Reported measurements

Y (673 K) | lab-measured | resistivity 133.5 μΩ cm
Ti (295 K) | lab-measured | resistivity 43 μΩ cm
Cs (150 K) | lab-measured | resistivity 8.34 μΩ cm
Mo | lab-measured | resistivity 4.88 μΩ cm
Hg (rhombohedral, in the basal plane, 85.6 K) | lab-measured | resistivity 7.4 μΩ cm
Ru | lab-measured | resistivity 7.14 μΩ cm
Cu (heading says room temperature, text says near 0 C) | lab-measured | resistivity 1.56 μΩ cm
V (298 K) | lab-measured | resistivity 20.1 μΩ cm
MoSi2 (film, interconnect layer) | lab-measured | resistivity 90 μΩ cm
Sn0.9983Bi0.0017 (polycrystal, 290 K) | lab-measured | resistivity 11.54 μΩ cm
Rb (300 K) | lab-measured | resistivity 13.3 μΩ cm
Ti (listed as dc conductivity, 298 K) | lab-measured | resistivity 47.8 μΩ cm
Pt0.798Ir0.202 (nominal composition, converted from wt%) | lab-measured | resistivity 31 μΩ cm
Mn (293 K) | lab-measured | resistivity 160 μΩ cm
Cu0.9Zn0.1 (annealed, 293 K) | lab-measured | resistivity 3.9 μΩ cm
Ni (commercially pure metal, 293 K) | lab-measured | resistivity 6.9 μΩ cm
Y (P63/mmc, α, hcp, along a, 298 K) | lab-measured | resistivity 72.5 μΩ cm
Ti0.99Mn0.01 (P63/mmc, polycrystal, hcp, arc-melted, no heat treatment, 273 K) | lab-measured | resistivity 49.5 μΩ cm
Sn (white tin (tetragonal), 99.9885% purity, in the basal plane, 273 K) | lab-measured | resistivity 9.3 μΩ cm
Ni (1273 K) | lab-measured | resistivity 47 μΩ cm
Ag (1033 K) | lab-measured | resistivity 6.7 μΩ cm
Co2CrAl (Pm-3m, film, B2, epitaxial (001) on MgO) | lab-measured | resistivity 180 μΩ cm
Co (273 K) | lab-measured | resistivity 6.5 μΩ cm
Pt (average value for heating conductor, 573 K) | lab-measured | resistivity 21 μΩ cm
Sb (288 K) | lab-measured | resistivity 40.5 μΩ cm
Cs (polycrystal, 293 K) | lab-measured | resistivity 18.9 μΩ cm
Ti (ideal part, residual resistivity subtracted, 298 K) | lab-measured | resistivity 43.7 μΩ cm
Al (bulk) | lab-measured | resistivity 2.6 μΩ cm
Ag0.778Pd0.222 (22 wt% Pd) | lab-measured | resistivity 10.2 μΩ cm
Ni (fcc, 293 K) | lab-measured | resistivity 6.84 μΩ cm
Pa (tetragonal, 300 K) | lab-measured | resistivity 18 μΩ cm
TiSi2 (ε, 293 K) | lab-measured | resistivity 18 μΩ cm